- Gd3Ga5O12 (Ia-3d, garnet): linear thermal expansion coefficient (measured) 9.03 10⁻⁶/K
- Si3N4 (ceramic, hot pressed, open porosity below 0.5%, 293 to 1373 K): linear thermal expansion coefficient (measured) 3.3 10⁻⁶/K